{"formula": "Fe0.91O (wustite)", "source": "experimental", "unit cell": "a = 4.282 Å"}